Experiments find that V6O11 (Magnéli, metallic phase, V4-V6 sites, metallic phase, for V-V, 298 K) has a bond length of 2.9 Å.
Experiment gives HoB12 (Fm-3m, powder, UB12 type, for Ho-B) a bond length of 2.8 Å.
Experiments find that BaO (Fm-3m, rocksalt, for Ba-O) has a bond length of 2.8 Å.
Experiments find that Na0.21Nb6Cl10.5O3 (mean, inner Cl ligand, for Nb-Cl) has a bond length of 2.5 Å.
Experiment gives Yb2Si2O7 (C2/m, type C (thortveitite), mean over SiO4 tetrahedron, for Si-O) a bond length of 1.6 Å.
Experiment gives Yb(BrO3)3(H2O)9 (P63/mmc, prismatic water oxygen, for Yb-O) a bond length of 2.3 Å.
Experiment gives Cs2Re2Br8 (Pbca, Br(3) site, for Re-Br) a bond length of 2.5 Å.
Experiment gives KNO3 (R-3m, I, for K-O, 424 K) a bond length of 2.7 Å.
Experiment gives In2Se (In2Se type, two-coordinate In, In-Se chains, for In-Se) a bond length of 2.7 Å.
Experiments find that Sn4OF6 (shortest bond at Sn4 site, for Sn-O) has a bond length of 2 Å.
Experiments find that CaMoO4 (I41/a, powder, scheelite, shorter of two Ca-O distances, for Ca-O, 298 K) has a bond length of 2.5 Å.
Experiment gives BN (F-43m, zincblende, for B-N) a bond length of 1.6 Å.
Experiment gives NbOPO4 (P4/n, tetragonal, shortest of six Nb-O distances in distorted octahedron, for Nb-O) a bond length of 1.8 Å.
Experiment gives Mg2P2O7 (P21/c, α, to bridging oxygen of diphosphate, for P-O, 298 K) a bond length of 1.6 Å.
Experiments find that Ge0.32Si0.68 (amorphous, hydrogenated alloy (a-Ge-Si:H), for Ge-Ge) has a bond length of 2.5 Å.
Experiments find that Ce3Sn7 (Ce3Sn7 type, minimum Ce-Ce spacing, for Ce-Ce) has a bond length of 3.4 Å.